Experimental results

As measured, AgBr (approximate, for Ag) is found to have a Frenkel pair formation energy of 117 kJ/mol.
UO2 (anion Frenkel pair, for O) was studied experimentally, and its Frenkel pair formation energy equals 297 kJ/mol.